CaAl0.5Ta0.5O3 (monoclinic perovskite) by measurement -> unit cell a = 3.81 Å, b = 3.8 Å, c = 3.81 Å
Ba2UFeO6 (Fm-3m, perovskite) by measurement -> unit cell a = 8.36 Å
Fe2O3 (γ, spinel-like) by measurement -> unit cell a = 8.34 Å
Li0.245Mg0.755 (Im-3m, A2, solid solution limit) by measurement -> unit cell a = 3.52 Å
Ca5.1Al9.3Fe19.6O48 (SFCA-II, triclinic) by measurement -> unit cell a = 10.34 Å, b = 10.48 Å, c = 17.94 Å
K9.9Na11.2Ba78.9Nb178.9O536.7 (tetragonal tungsten bronze) by measurement -> unit cell a = 12.5 Å, c = 4.01 Å
Pb2CuCl2(OH)4 (powder, diaboleite) by measurement -> unit cell a = 5.87 Å, c = 5.5 Å
Pt72Si14Sn14 (P4/mmm, powder, AsPd5Tl type) by measurement -> unit cell a = 3.95 Å, c = 6.96 Å
Bi2Sr2Ca2Cu3O10 (orthorhombic, unspecified oxygen excess delta) by measurement -> unit cell a = 5.41 Å, b = 5.39 Å
IrMo3 (Pm-3n, A15) by measurement -> unit cell a = 4.97 Å
BiSeI (orthorhombic) by measurement -> unit cell a = 8.7 Å, b = 10.5 Å
SrZrO3 (orthorhombic perovskite type) by measurement -> unit cell a = 5.79 Å, b = 8.19 Å, c = 5.82 Å